Q: What saturation magnetisation has been measured for Rb2CrCl3Br?
A: 0.225 T.